Measured properties

formula & method & static permittivity \\
\hline
ZrSiO4 (zircon, along c, 293 K) & experiment & 12 \\
SrSO4 (celestite, along a) & experiment & 7.7 \\
Se (amorphous, 298 K) & experiment & 6.6 \\
Al2O3 (R-3c, α, corundum) & experiment & 9.8 \\
BaNb2O6 (ceramic, orthorhombic, at microwave frequencies) & experiment & 30 \\
Bi0.47Na0.47Ba0.06TiO3 (ceramic, at 1 kHz, 298 K) & experiment & 763 \\
AlO(OH) (diaspore, radio frequencies, natural mineral, along c) & experiment & 7.3 \\
LiTaO3 (clamped, Z-cut, along c) & experiment & 43 \\
SiO2 (amorphous, film, TEOS-deposited film) & experiment & 4 \\
(Bi0.5Na0.5TiO3)0.995(BaCu0.5W0.5O3)0.005 (at 1 kHz) & experiment & 328 \\
Ba3LaTa3O12 (ceramic, at microwave frequencies) & experiment & 39 \\
BN (ceramic, at 1 MHz, 298 K) & experiment & 4.2 \\